Experimental results

SrSnF6 (ordered ReO3 type, cubic, form listed for 953 K and below) | experimental | unit cell a = 8.594 Å
Ca3(PO4)2 (α, monoclinic) | experimental | unit cell a = 12.86 Å, c = 15.23 Å
SnS2 (P-3m1, CdI2 type) | experimental | unit cell a = 3.649 Å, c = 5.902 Å
Ti0.43Cr0.57B2 (ceramic, composition by EDX, 298 K) | experimental | unit cell a = 2.998 Å, c = 3.132 Å
LaNiO3 (R-3c, rhombohedral perovskite) | experimental | unit cell a = 5.457 Å, c = 13.146 Å
TaSe2 (P63/mmc, 2H) | experimental | unit cell a = 3.42 Å
Al71.5Co25.5Ni3 (pentagonal quasicrystal, period along the fivefold axis, annealed at 1160 C) | experimental | unit cell c = 8.2 Å
B13.8C1.5 (R-3m) | experimental | unit cell a = 5.672 Å, c = 12.143 Å
Cr3S4 (brezinaite) | experimental | unit cell a = 5.973 Å, b = 3.432 Å, c = 11.361 Å
Ca(OH)1.5Cl0.5 (hydroxychloride II α, single-layer lattice) | experimental | unit cell a = 3.75 Å, c = 10.7 Å
Tl (P63/mmc, α, 293 K) | experimental | unit cell a = 3.456 Å, c = 5.526 Å
Mo2P4O15 | experimental | unit cell a = 8.307 Å, b = 6.526 Å, c = 10.718 Å
NdYbS3 (NdYbS3 type) | experimental | unit cell a = 12.545 Å, b = 9.438 Å, c = 3.853 Å
PrBrH0.94 (R-3m, ZrCl type) | experimental | unit cell a = 4.03 Å, c = 29.348 Å
Ba0.985La0.01TiO3 (powder, tetragonal) | experimental | unit cell a = 3.999 Å, c = 4.021 Å
Al2Dy0.36Mg0.64 (P63/mmc, MgNi2 type) | experimental | unit cell a = 5.49 Å, c = 17.697 Å